Measured properties

Ca2SiO4 (olivine, Pbnm setting) by measurement -> unit cell a = 5.078 Å, b = 11.225 Å, c = 6.76 Å